Experimental results

## Li2SO4(H2O)
Measured results
piezoelectric coefficient d22: 16 pC/N

## BiB3O6 (α, 298 K)
Measured results
piezoelectric coefficient d22: 40 pC/N

## LiTaO3
Measured results
piezoelectric coefficient d22: 8 pC/N

## LiTaO3 (corundum, 298 K)
Measured results
piezoelectric coefficient d22: 8.5 pC/N

## Ag3SbS3 (pyrargyrite)
Measured results
piezoelectric coefficient d22: 16.2 pC/N

## LiTaO3
Measured results
piezoelectric coefficient d22: 8.33 pC/N